Laboratory data

composition & method & interstitial migration energy [kcal/mol] \\
\hline
BaF2 (for F) & experiment & 18 \\